| composition | band gap [eV], experimental |
|---|---|
| GaSb (direct, 0 K) | 0.81 |
| HgS (hexagonal, 300 K) | 2.0 |
| BiI3 (rhombohedral, indirect) | 1.78 |
| Si (liquid-helium temperature where available) | 1.17 |
| CdSe (P63mc, wurtzite, 298 K) | 1.74 |
| BeO (P63mc, bromellite) | 10.2 |
| MgO | 8.0 |
| NiBr2 (charge-transfer gap) | 3.5 |
| BaSnO3 (perovskite) | 3.1 |
| NaCl | 8.5 |
| AlP (0 K) | 2.5 |
| Cu2ZnSnSe4 (film, Cu-poor Zn-rich film, Cu/(Zn+Sn)=0.83, Zn/Sn=1.15) | 0.94 |